According to lab measurements, Tb (polycrystal, hcp, ferromagnetic-antiferromagnetic transition) has a Curie temperature of 223 K.

In the laboratory, Mn2(CN)6(H2O)0.57 shows a Curie temperature of 48.7 K.

According to lab measurements, Nd0.5Gd1.5Fe16Co (R-3m, powder, Th2Zn17 type) has a Curie temperature of 555 K.

In the laboratory, Tb (P63/mmc, hcp, ferromagnetic to antiferromagnetic transition) shows a Curie temperature of 221 K.

In the laboratory, Mn3.5Co0.5N (antiperovskite, ferrimagnetic transition) shows a Curie temperature of 400 K.

In the laboratory, NdFe11TiN1.5 shows a Curie temperature of 729 K.

In the laboratory, Pd2MnGe (Fm-3m, L2_1, partially disordered) shows a Curie temperature of 260 K.

According to lab measurements, Fe0.75Al0.2Si0.05 (Fm-3m, D03) has a Curie temperature of 737 K.

In the laboratory, HoFe10Si2 (I4/mmm, ThMn12 type) shows a Curie temperature of 558 K.

In the laboratory, Y2PrFe5O12 shows a Curie temperature of 553 K.

According to lab measurements, Dy0.6Pr0.4Co5 has a Curie temperature of 960 K.

In the laboratory, Nd0.5Ca0.1Sr0.4MnO3 (Imma, polycrystal, charge ordering below 124 K) shows a Curie temperature of 235 K.

According to lab measurements, Pr0.67Ba0.33MnO3 has a Curie temperature of 205 K.

According to lab measurements, Co2MnSn (Fm-3m, Heusler) has a Curie temperature of 811 K.

According to lab measurements, MnAs (film, clamped film) has a Curie temperature of 339 K.

According to lab measurements, Ni3Fe (fcc) has a Curie temperature of 890 K.